Values from experiment

When P (red II, poorly crystalline) is measured, the density is 2.31 g/cm³.
Researchers measured Al6(PO4)4(OH)6(H2O)11 (kobokoboite, triclinic) and found that its density is 2.287 g/cm³.
When YPO4 (I41/amd, xenotime (zircon type), X-ray density, 299 K) is measured, the density is 4.307 g/cm³.
When CuWO4 (298 K) is measured, the density is 7.5 g/cm³.
When Na22K(SO4)9(CO3)2Cl (hanksite, printed as specific gravity) is measured, the density is 2.562 g/cm³.
Researchers measured PbCu(SO4)(OH)2 (linarite) and found that its density is 5.3 g/cm³.
Researchers measured La2CaB10O19 (calculated from X-ray cell) and found that its density is 3.665 g/cm³.
When Os (293 K) is measured, the density is 22.71 g/cm³.
When CaMg(SiO3)2 (diopside, natural gem material, some Fe replacing Mg) is measured, the density is 3.29 g/cm³.
When SiC (whiskers, mostly beta) is measured, the density is 3.18 g/cm³.
Researchers measured Na4K4(Al8Si40O96)(H2O)24 (clinoptilolite, specific gravity, hydrated zeolite) and found that its density is 2.16 g/cm³.
When CaMg(CO3)2 (dolomite, approximate, natural mineral) is measured, the density is 2.85 g/cm³.
When Na1.2Eu3.4Ge3S9Cl2 (hexagonal, from X-ray cell) is measured, the density is 4.034 g/cm³.
Researchers measured Tm (P63/mmc, hcp, 293 K) and found that its density is 9.33 g/cm³.
Researchers measured K2Mg(CO3)2(H2O)4 (P21/c, baylissite, from X-ray cell) and found that its density is 2.03 g/cm³.
When PrSi2 (I41/amd) is measured, the density is 5.65 g/cm³.